Experiments find that Ca2Nb2O7 (at 632.8 nm, r12, clamped, at 60 MHz, 298 K) has a Pockels coefficient of 6.7 pm/V.